Reported measurements

compound	superconducting temperature (experimental) [K]
V3Si0.986Sb0.014 (Pm-3n, Cr3Si type)	10.5
Ga (amorphous, film, vapor quenched at low temperature)	8.5
MgCNi3 (Pm-3m, cubic anti-perovskite, approximate)	8
Ga (Cmce, orthorhombic)	1.078
AgInSnPbBiTe5 (Fm-3m, NaCl type)	2.6
HgBa2Ca4Cu5O13	110
YBa2Cu3O6.6	39
K0.6Fe2Se2 (ammonia removed at 200 C)	30
YBa2Cu3O7 (film, highest among films on MgO, near-123 composition)	89
Tl2Ba1.0Sr1.0CaCu2O8 (zero resistance)	82
Be (film, thin film, enhanced over bulk)	9.75
Bi2Sr2CaCu2O8	87
Tl2CaBa2Cu2O8 (Tl-2122, tetragonal, average for as-grown crystals; nominal oxygen content, not determined)	110
K3C60	20
Tl0.8LaSrCu1.2O5 (P4/mmm, ceramic, TlBa2CuO5 type, onset, nominal composition)	42
UPd2Al3 (hexagonal)	1.8
Bi2Sr2CaCu2O8 (BSCCO-2212)	95
Mg(B0.95C0.05)2 (nominal 5% C doping)	27
TlBa2CaCu2O7 (tetragonal)	91
SnMo6S8 (Chevrel phase)	14.2
Sn (isotopically enriched, mean atomic mass 113.58)	3.8082
Th (doped with dilute 160Dy)	1.27
YBa2Cu3O7 (nominal formula, oxygen content 7-x)	93
Pb	7.13